Laboratory data

As measured, MnAu (ordered bcc, tetragonally distorted below the Néel temperature) is found to have a Néel temperature of 240 °C.

As measured, Co(OH)2 is found to have a Néel temperature of -261 °C.

As measured, FeS (troilite) is found to have a Néel temperature of 340 °C.

As measured, NiO (Fm-3m, NaCl type) is found to have a Néel temperature of 250 °C.

As measured, Fe2O3 (α, canted antiferromagnet) is found to have a Néel temperature of 675 °C.

FeTiO3 (R-3, ilmenite) was studied experimentally, and its Néel temperature equals -223 °C.

Er (hcp) was studied experimentally, and its Néel temperature equals -188 °C.

As measured, Fe2TiO4 (ulvospinel, inverse spinel) is found to have a Néel temperature of -153 °C.

FeOOH (goethite (α), natural crystal, from extrapolated susceptibilities) was studied experimentally, and its Néel temperature equals 120 °C.

Fe2O3 (α, hematite, canted antiferromagnet, listed as Curie temperature) was studied experimentally, and its Néel temperature equals 675 °C.

As measured, Fe2O3 (R-3c, hematite, natural crystal; canted weak ferromagnet above Morin transition) is found to have a Néel temperature of 675 °C.

As measured, LaFeO3 (perovskite) is found to have a Néel temperature of 460 °C.

Dy (hcp) was studied experimentally, and its Néel temperature equals -97 °C.

As measured, La2CuO4 (vacuum annealed, minimal oxygen content) is found to have a Néel temperature of 53 °C.

BiFeO3 (powder) was studied experimentally, and its Néel temperature equals 342 °C.